## Pt (0.05% impurities, 473 K)
Measured results
thermal conductivity: 72.7 W/(m K)

## SiO2 (amorphous, vitreous silica, 298 K)
Measured results
thermal conductivity: 1.36 W/(m K)

## Be (polycrystal, annealed extrusion)
Measured results
thermal conductivity: 159 W/(m K)

## W2B5 (hexagonal)
Measured results
thermal conductivity: 52 W/(m K)